- TlCl (598 to 653 K): activation energy of ionic conduction (measured) 0.8 eV
- Na3Zr2Si2PO12 (for Na): activation energy of ionic conduction (measured) 0.2 eV
- Ce0.9Sm0.1O1.95 (for O): activation energy of ionic conduction (measured) 0.65 eV
- Ce0.83Sm0.17O1.915 (Fm-3m, ceramic, fluorite, for O): activation energy of ionic conduction (measured) 0.92 eV